AgAlSe2 has a forbidden gap of 2.55 eV.

NiAl is a metallic conductor, and has no forbidden gap.